Values from experiment

| formula | Vickers hardness [kgf/mm²], measured |
|---|---|
| Ni0.75W0.25 (amorphous, film, as electrodeposited, brittle, 298 K) | 770 |
| Cu24Co76 (polycrystal, fcc, as-electrodeposited, nanocrystalline supersaturated solid solution) | 471 |
| Bi4(SiO4)3 ((100) face) | 593 |
| Co34Cr28Mo20C18 (amorphous, 298 K) | 1400 |
| Mo (polycrystal, 99.95% pure, arc-cast, hot worked, recrystallized) | 200 |
| W2C (hcp, 50 g load) | 3000 |
| Ti0.5Al0.5N (film, as-deposited coating on cemented carbide) | 2500 |
| Al (film, electrodeposited coating, typical value) | 50 |
| Si3N4 (HV0.1 (0.1 kgf load)) | 1760 |
| FeO(OH) (lepidocrocite) | 724 |
| NaCl | 26 |
| Pt (film, electroplated from aqueous DNS bath, annealed at 800 C) | 70 |
| CaCO3 (Pnma, (001) face, aragonite) | 447 |
| Pt0.966In0.034 (2 wt% solute, solution-treated and water-quenched) | 118 |
| Pt0.847Rh0.125Au0.028 (293 K) | 116 |
| Fe80P16C3B1 (amorphous) | 730 |
| Al2O3 (film, wear-resistant coating) | 2100 |
| Mo0.185Ta0.815 (300 K) | 309 |
| Ta0.904Mo0.096 (polycrystal, powder metallurgy wire, annealed at 2600 C) | 200 |
| Mo0.998Pt0.002 (77 K) | 368 |
| Ti0.7Nb0.3 (polycrystal, annealed 800 °C and water quenched) | 145 |
| Ir0.39Al0.51Co0.1 (Pm-3m, polycrystal, B2, average, nominal composition, reactive hot pressed, some small voids) | 771 |
| Mo | 350 |
| TiC (fcc, HV0.05) | 3100 |